- ZnSiF6(H2O)6 (R-3, at 589 nm, least principal value): refractive index (measured) 1.4
- Al2SiO4F2 (Pnma, at 589 nm, topaz, natural colorless Brazilian crystal, greatest principal value): refractive index (measured) 1.6
- CaBe2(PO4)2 (Pmmm, at 589 nm, hurlbutite, greatest principal value): refractive index (measured) 1.6
- MgSiO3 (at 589 nm, least principal value): refractive index (measured) 1.6
- KClO4 (at 589 nm, orthorhombic, single value): refractive index (measured) 1.5
- Co3(AsO4)2(H2O)8 (at 589 nm, erythrite, least principal value): refractive index (measured) 1.6
- Gd2O2S (ceramic, Pr, Ce-doped): refractive index (measured) 2.2
- NaCl (at 420 nm): refractive index (measured) 1.6
- LiNbO3 (at 4200 nm, along c): refractive index (measured) 2.1
- CaB2(SiO4)2 (at 589 nm, danburite, anisotropic crystal): refractive index (measured) 1.6
- Nb (at 488 nm): refractive index (measured) 2
- AgCl (rounded): refractive index (measured) 2
- SiO2 (P42/mnm, at 589 nm, rutile, greatest principal value): refractive index (measured) 1.8
- CaHAsO4(H2O) (Pbcn, at 589 nm, haidingerite, greatest principal value): refractive index (measured) 1.6
- LiNbO3 (at 589 nm, trigonal, in the basal plane): refractive index (measured) 2.3
- BaCu3(VO4)2(OH)2 (at 589 nm, vésignieite, middle principal value): refractive index (measured) 2.1
- Na2Si2Al2O8(H2O) (at 589 nm, greatest principal value): refractive index (measured) 1.5
- S (at 589 nm, sulfur (mineral), least principal value): refractive index (measured) 2
- KMg3AlSi3O10(OH)2 (at 589 nm, phlogopite, least principal value): refractive index (measured) 1.6
- Mn4Al2(Si2Al2)O10(OH)8 (at 589 nm, kellyite, middle principal value): refractive index (measured) 1.6
- Zn2(AsO4)(OH) (at 589 nm, adamite, biaxial crystal): refractive index (measured) 1.7
- MnCl2(H2O)4 (at 589 nm, monoclinic): refractive index (measured) 1.6
- Ge (diamond): refractive index (measured) 4
- KAlSi3O8 (at 589 nm, orthoclase, natural, Or90.5Ab7.1An2.4, least principal value): refractive index (measured) 1.5